Experimental results

Experiments find that Sm0.7Zr0.3Fe10Si2 (I4/mmm, ThMn12 type, average over Fe sites, nominal composition, for Fe, 298 K) has a hyperfine field of 235 kOe.

Experiments find that Fe (film, average over 1.2 nm ultrathin film on glass, surface exposed to UHV; not bulk value, for Fe, 15 K) has a hyperfine field of 298 kOe.